Ag (sublimation enthalpy to monatomic gas at 298 K, 298 K) by measurement -> cohesive energy 68.4 kcal/mol
Mo (enthalpy of atomisation at 298 K, 298.15 K) by measurement -> cohesive energy 157.5 kcal/mol
Ru (heat of atomization at 298 K, 298 K) by measurement -> cohesive energy 155 kcal/mol
Fe (latent heat of vaporization) by measurement -> cohesive energy 96.5 kcal/mol
Zn (sublimation enthalpy at 25 C, 298 K) by measurement -> cohesive energy 30.9 kcal/mol
Ta (Im-3m, bcc, enthalpy of atomization, 298 K) by measurement -> cohesive energy 186.8 kcal/mol
Zr (enthalpy of atomization at 298 K, 298 K) by measurement -> cohesive energy 145.5 kcal/mol
C (graphite, sublimation enthalpy at 298 K, 298 K) by measurement -> cohesive energy 171.7 kcal/mol